LiNbO3 (trigonal 3m, 298 K) | lab-measured | piezoelectric coefficient e22 2.4 C/m²